Values from experiment

| formula | standard entropy [J/(mol K)], measured |
|---|---|
| BaV2O6 (298 K) | 193.7 |
| SnO (298 K) | 57.2 |
| Li2MoO4 (hexagonal) | 115 |
| HgSO4 (orthorhombic, 298 K) | 140.2 |